{"formula": "(BiFeO3)0.71(BaTiO3)0.29 (ceramic, with 1.5% MnO2 added)", "source": "experimental", "ferroelectric Curie temperature [°C]": 492}
{"formula": "Ba2NaNb5O15 (approximate)", "source": "experimental", "ferroelectric Curie temperature [°C]": 585}
{"formula": "PbIn0.205Mg0.0567Nb0.3183Ti0.42O3 (tetragonal perovskite)", "source": "experimental", "ferroelectric Curie temperature [°C]": 253}
{"formula": "BaTiO3 (cubic to tetragonal, first order)", "source": "experimental", "ferroelectric Curie temperature [°C]": 130}
{"formula": "Bi2NbO5F (layer-structure oxide, ferroelectricity marked uncertain)", "source": "experimental", "ferroelectric Curie temperature [°C]": 30}
{"formula": "Ba4Bi2Ti4Nb6O30 (tungsten-bronze type, ferroelectricity marked uncertain)", "source": "experimental", "ferroelectric Curie temperature [°C]": -31}
{"formula": "Na0.375Bi0.375Sr0.25Ti0.975Nb0.025O3 (ceramic, perovskite, relaxor, permittivity peak at 10 kHz)", "source": "experimental", "ferroelectric Curie temperature [°C]": 197.5}
{"formula": "BaBi8Ti7O27 (ceramic)", "source": "experimental", "ferroelectric Curie temperature [°C]": 500}
{"formula": "Pb(In0.08Mg0.17Nb0.42Ti0.33)O3", "source": "experimental", "ferroelectric Curie temperature [°C]": 181}
{"formula": "Pb1.1Nb0.04Zr0.2Ti0.8O3 (tetragonal, cubic to tetragonal, nominal composition with excess Pb)", "source": "experimental", "ferroelectric Curie temperature [°C]": 400}
{"formula": "PbBi8Ti7O27", "source": "experimental", "ferroelectric Curie temperature [°C]": 505}
{"formula": "PbTiO3 (ceramic, with 1% MnO2 added)", "source": "experimental", "ferroelectric Curie temperature [°C]": 520}
{"formula": "K0.4675Na0.4675Li0.065NbO3 (ceramic)", "source": "experimental", "ferroelectric Curie temperature [°C]": 450}
{"formula": "(Na2O)7.3(BaO)41.6(Nb2O5)51.1 (peak temperature on heating)", "source": "experimental", "ferroelectric Curie temperature [°C]": 562}
{"formula": "Bi4Ti2.985(Cu0.3333Ta0.6667)0.015O12 (ceramic)", "source": "experimental", "ferroelectric Curie temperature [°C]": 675}
{"formula": "K2Sr9Nb20O60 (tetragonal potassium tungsten bronze)", "source": "experimental", "ferroelectric Curie temperature [°C]": 120}
{"formula": "SrBi4Ti4O15 (Aurivillius, literature value)", "source": "experimental", "ferroelectric Curie temperature [°C]": 550}
{"formula": "Pb(Sc0.5Ta0.5)O3 (from permittivity maximum)", "source": "experimental", "ferroelectric Curie temperature [°C]": 20}
{"formula": "Pb1.00Sr0.05(Zr0.53Ti0.47)0.97Fe0.03O3 (ceramic, nominal composition including 5 mol% excess PbO)", "source": "experimental", "ferroelectric Curie temperature [°C]": 330}
{"formula": "PbMg0.3133Nb0.6267Ti0.06O3 (ceramic, perovskite, relaxor, diffuse transition)", "source": "experimental", "ferroelectric Curie temperature [°C]": 25}
{"formula": "Pb3CoNb2O9 (perovskite)", "source": "experimental", "ferroelectric Curie temperature [°C]": -70}
{"formula": "Ba0.67Sr0.33TiO3 (under 1 kV/cm dc bias)", "source": "experimental", "ferroelectric Curie temperature [°C]": 21}
{"formula": "Na0.5K0.5NbO3 (ceramic)", "source": "experimental", "ferroelectric Curie temperature [°C]": 420}
{"formula": "RbTaO3", "source": "experimental", "ferroelectric Curie temperature [°C]": 247}